Experimental results

[experimental] Nb0.05Zr0.95 (polycrystal, for Zr, 1473 to 1773 K): activation energy of diffusion = 40 kcal/mol